Measured properties

According to lab measurements, V2PC (P63/mmc, H-phase) has a unit cell of a = 3.077 Å, c = 10.91 Å.
According to lab measurements, Ni20Zr3B6 (Fm-3m, Cr23C6 type (tau)) has a unit cell of a = 10.594 Å.
In the laboratory, Er(PO3)3 (monoclinic C-form, Ic setting) shows a unit cell of a = 11.306 Å, b = 20.1 Å, c = 10.076 Å.
In the laboratory, F (Pm-3n, β, low-temperature solid) shows a unit cell of a = 6.67 Å.
In the laboratory, Na2CsC60 (fcc, 425 K) shows a unit cell of a = 14.182 Å.
In the laboratory, CrP (powder, MnP type, 293 K) shows a unit cell of a = 5.356 Å, b = 3.117 Å, c = 6.007 Å.
In the laboratory, Y0.30Pr0.70Ba2Cu3O7 (polycrystal, oxygen content 7-δ) shows a unit cell of a = 3.846 Å, b = 3.906 Å, c = 11.693 Å.
In the laboratory, BaCu2P4 shows a unit cell of a = 5.435 Å, b = 18.973 Å, c = 10.244 Å.
According to lab measurements, YBa2Cu3O7 (orthorhombic, oxygen-deficient, O7-delta) has a unit cell of a = 3.81 Å, b = 3.88 Å.
According to lab measurements, Mn0.88CoSi (powder, TiNiSi type, 298 K) has a unit cell of a = 5.844 Å, b = 3.689 Å, c = 6.856 Å.
According to lab measurements, CeMnO3 (GdFeO3 type, Pbnm setting) has a unit cell of a = 5.537 Å, b = 5.557 Å, c = 7.821 Å.
In the laboratory, Fe23B6 (complex fcc, primary crystals formed from Fe-based bulk metallic glass, rounded value) shows a unit cell of a = 11 Å.
In the laboratory, SrNa(PO3)3 (PbLi(PO3)3 type) shows a unit cell of a = 7.162 Å, b = 7.738 Å, c = 6.831 Å.
In the laboratory, Rh3Pb2S2 (rhombohedral) shows a unit cell of c = 13.794 Å.
In the laboratory, Eu2B5O9Cl shows a unit cell of a = 11.364 Å, b = 11.301 Å, c = 6.504 Å.
According to lab measurements, PrHg3 (P63/mmc, Ni3Sn type) has a unit cell of a = 6.724 Å.
In the laboratory, ZrO2 (Fm-3m, cubic fluorite, high-temperature phase) shows a unit cell of a = 5.117 Å.
In the laboratory, SmScO3 (orthorhombic, Pbnm setting) shows a unit cell of a = 5.534 Å, b = 5.762 Å, c = 7.967 Å.
In the laboratory, TaS2 (hR6, hexagonal cell) shows a unit cell of a = 3.335 Å, c = 35.85 Å.
According to lab measurements, BaZrO3 (perovskite, cubic or pseudocubic perovskite cell) has a unit cell of a = 4.193 Å.
According to lab measurements, YBa2Cu3O6.8 (powder, oxygen content approximate, annealed at 500 C and quenched) has a unit cell of c = 11.692 Å.
In the laboratory, Ti3AuH2.8 (Pm-3n, Cr3Si type) shows a unit cell of a = 5.29 Å.
According to lab measurements, HfF4 has a unit cell of a = 11.66 Å, b = 9.82 Å, c = 7.6 Å.
In the laboratory, Ca2Fe2Sb2O3(AsO3)4 (I41/amd, stenhuggarite) shows a unit cell of a = 16.12 Å, c = 10.7 Å.